Laboratory data

## BaGeO3 (at 589 nm, hexagonal, least principal value)
Measured results
refractive index: 1.678

## SrTiO3
Measured results
refractive index: 2.49

## FeOOH (Pnma, at 589 nm, goethite, least principal value)
Measured results
refractive index: 2.275

## Pb6Ca4(OH)2(Si2O7)3 (at 589 nm, ganomalite, in the basal plane)
Measured results
refractive index: 1.91

## SiO2 (amorphous, at 550 nm)
Measured results
refractive index: 1.459

## Ca1.98Al1.93Mn1.11Si2.98O12(OH) (at 589 nm, epidote, synthetic, least principal value)
Measured results
refractive index: 1.738

## Na2SO4 (at 589 nm, thenardite, greatest principal value)
Measured results
refractive index: 1.4809

## NaAlSi3O8 (at 589 nm, low albite, least principal value)
Measured results
refractive index: 1.5286

## Ca2SiO4 (at 589 nm, β, monoclinic, greatest principal value)
Measured results
refractive index: 1.73

## Fe2O3 (film, at 550 nm, dip-coated film)
Measured results
refractive index: 2.38

## LiTaO3 (at 632 nm, in the basal plane)
Measured results
refractive index: 2.175

## (UO3)5(SiO2)2(H2O)6 (Fddd, at 589 nm, soddyite, least principal value)
Measured results
refractive index: 1.65

## InAs (at 826.6 nm)
Measured results
refractive index: 3.714

## LiTaO3 (at 900 nm, in the basal plane, 293 K)
Measured results
refractive index: 2.1446

## Na3PO4(H2O)6 (at 589 nm, least principal value)
Measured results
refractive index: 1.462

## KCa(Al3Si5O16)(H2O)6 (at 589 nm, phillipsite, single listed index)
Measured results
refractive index: 1.5